According to lab measurements, V (bcc) has a linear thermal expansion coefficient of 7.8 10⁻⁶/K. In the laboratory, SiO2 (amorphous, average of literature values, 473 K) shows a linear thermal expansion coefficient of 0.6 10⁻⁶/K. In the laboratory, S (α) shows a linear thermal expansion coefficient of 74.33 10⁻⁶/K. In the laboratory, Mg2Al4Si5O18 (powder, cordierite, mean over range, relatively pure natural mineral prefired at 1100 C, 293 to 673 K) shows a linear thermal expansion coefficient of 1.8 10⁻⁶/K. In the laboratory, C (graphite, mean coefficient, in the basal plane) shows a linear thermal expansion coefficient of 1 10⁻⁶/K. According to lab measurements, SiC (ceramic, technical ceramic, density 3.1 g/cm3) has a linear thermal expansion coefficient of 5 10⁻⁶/K. According to lab measurements, Si (80 K) has a linear thermal expansion coefficient of -0.472 10⁻⁶/K. In the laboratory, Th (293 to 333 K) shows a linear thermal expansion coefficient of 11.1 10⁻⁶/K. According to lab measurements, Sc2O3 (293 to 1173 K) has a linear thermal expansion coefficient of 7.6 10⁻⁶/K. In the laboratory, Lu2(WO4)3 (orthorhombic, along a, 473 to 1073 K) shows a linear thermal expansion coefficient of -9.7 10⁻⁶/K. In the laboratory, SiC (ceramic, α, sintered, 298 to 873 K) shows a linear thermal expansion coefficient of 4.27 10⁻⁶/K. According to lab measurements, Mg (P63/mmc, hcp, in the basal plane, 373 to 473 K) has a linear thermal expansion coefficient of 27.4 10⁻⁶/K. According to lab measurements, V5Si3 (1043 to 1343 K) has a linear thermal expansion coefficient of 11.1 10⁻⁶/K. In the laboratory, Si (800 K) shows a linear thermal expansion coefficient of 4.2 10⁻⁶/K. In the laboratory, Ag (160 K) shows a linear thermal expansion coefficient of 16.99 10⁻⁶/K. In the laboratory, SiO2 (quartz) shows a linear thermal expansion coefficient of 10 10⁻⁶/K.